Measured properties

composition & method & melting point [°C] \\
\hline
NbN & experiment & 2570 \\
ZrF4 (β) & experiment & 903 \\
Cu2CdGeTe4 (tetragonal, incongruent) & experiment & 545 \\
K4CdCl6 (incongruent) & experiment & 461 \\
Ga (99.999% pure) & experiment & 30 \\
TaN & experiment & 3090 \\
Fe3O4 & experiment & 1600 \\
As4S4 (β) & experiment & 321 \\
(NaPO3)3(H2O)6 & experiment & 53 \\
AgI (β (cubic)) & experiment & 558 \\
Bi2O3 (orthorhombic) & experiment & 820 \\
Na2SO4(H2O)10 (mirabilite, liquefies, hydrated salt) & experiment & 33 \\
Ti (liquidus, commercially pure grade 2) & experiment & 1660 \\
KV(SO4)2(H2O)12 (cubic) & experiment & 20 \\
Na2CO3(H2O)10 (natron) & experiment & 34 \\
Al2(SO4)3(H2O)18 & experiment & 88 \\
ErCl3 & experiment & 773 \\
CsCaBr3 (slightly distorted perovskite) & experiment & 823 \\
Hg2K & experiment & 278 \\
NiCl2 & experiment & 1030 \\
AgInTe2 (I-42d, chalcopyrite) & experiment & 680 \\
Ti3S (tetragonal, incongruent (peritectic)) & experiment & 1300 \\
MoO3 (orthorhombic) & experiment & 782 \\
Lu & experiment & 1660 \\
NaSbO3 (powder) & experiment & 1430 \\
LaB6 (cubic) & experiment & 2720 \\
MgMoO4 & experiment & 1240 \\
Tl4SiS4 & experiment & 427 \\
CsCu2I3 & experiment & 371 \\
SiO2 & experiment & 1720 \\
Hg4Na (incongruent) & experiment & 157 \\
ZrC & experiment & 3470 \\